{"formula": "Si3N4 (300 K)", "source": "experimental", "linear thermal expansion coefficient [10⁻⁶/K]": 2.8}
{"formula": "Mn (I-43m, α, recommended value, 293 K)", "source": "experimental", "linear thermal expansion coefficient [10⁻⁶/K]": 21.7}
{"formula": "La0.5Sr0.5FeO3 (oxygen content 3-delta, 293 to 673 K)", "source": "experimental", "linear thermal expansion coefficient [10⁻⁶/K]": 16.9}
{"formula": "Pb (fcc, 23 to 293 K)", "source": "experimental", "linear thermal expansion coefficient [10⁻⁶/K]": 25.1}
{"formula": "NaBr (cubic)", "source": "experimental", "linear thermal expansion coefficient [10⁻⁶/K]": 42.52}
{"formula": "Ag (273 to 773 K)", "source": "experimental", "linear thermal expansion coefficient [10⁻⁶/K]": 20.61}
{"formula": "Ir (Fm-3m, fcc, 298 to 2273 K)", "source": "experimental", "linear thermal expansion coefficient [10⁻⁶/K]": 9.12}
{"formula": "SiO2 (amorphous, fused silica, mean, range labelled 30/70)", "source": "experimental", "linear thermal expansion coefficient [10⁻⁶/K]": 0.54}